Experimental results

AgTbS2 (monoclinic AgYbS2 type) was studied experimentally, and its unit cell equals a = 7.7 Å, b = 7.7 Å, c = 12.12 Å.